Laboratory data

InAs (cubic) | measured | zone-centre TO phonon 6.6 THz
Sn (Fd-3m, α (diamond)) | measured | zone-centre TO phonon 5.9 THz
AgBr (Fm-3m, NaCl structure) | measured | zone-centre TO phonon 2.4 THz
CdTe (F-43m, zinc blende, enriched in 114Cd, 300 K) | measured | zone-centre TO phonon 4.2 THz